Reported measurements

Q: What elastic constant C12 has been measured for FeS2 (Pa-3, pyrite, 298 K)?
A: 31 GPa.

Task: give the experimental result for SiO2 (β-quartz, 853 K).
Answer: elastic constant C12 17 GPa

Q: What elastic constant C12 has been measured for V (cubic, 200 K)?
A: 119 GPa.

Task: give the experimental result for BaF2 (Fm-3m, fluorite).
Answer: elastic constant C12 41 GPa